Measured properties

GaSb by measurement -> elastic constant C11 88.38 GPa
Al (adiabatic, 298 K) by measurement -> elastic constant C11 107.43 GPa
CeO2 (Fm-3m, fluorite, 298 K) by measurement -> elastic constant C11 403 GPa
NiTi by measurement -> elastic constant C11 162 GPa
RbF (Fm-3m, NaCl type, adiabatic, 300 K) by measurement -> elastic constant C11 55.09 GPa
VC0.84 (298 K) by measurement -> elastic constant C11 500 GPa
Cu0.9484Si0.0516 by measurement -> elastic constant C11 160.9 GPa
SrO (cubic, 300 K) by measurement -> elastic constant C11 160.1 GPa